- FeS: melting point (lab-measured) 1195 °C
- VN (face centered cubic): melting point (lab-measured) 2050 °C
- Pt5Al3: melting point (lab-measured) 1465 °C
- Mn4B (incongruent): melting point (lab-measured) 1285 °C
- Rb3FeCl5: melting point (lab-measured) 467 °C
- Ga (historical measurement): melting point (lab-measured) 30.15 °C
- SiB6: melting point (lab-measured) 1950 °C
- H3BO3 (triclinic): melting point (lab-measured) 169 °C
- AmCl3: melting point (lab-measured) 750 °C
- InPbTe2 (incongruent): melting point (lab-measured) 650 °C
- SeF6 (triple point, 1500 Torr): melting point (lab-measured) -34.7 °C
- Y3Sc2Ga3O12 (garnet): melting point (lab-measured) 1877 °C
- PbO (massicot): melting point (lab-measured) 887 °C
- Ta2N: melting point (lab-measured) 2727 °C
- Bi2Sr2CaCu2O8 (powder, DTA peak in Bi-Sr-Ca-Cu oxide/carbonate mixture): melting point (lab-measured) 890 °C
- B20H16: melting point (lab-measured) 197 °C